Experimental results

[lab-measured] Nd (dhcp, cubic sites order, below the first ordering of hexagonal sites): Néel temperature = 7.5 K
[lab-measured] LiDyF4: Néel temperature = 0.581 K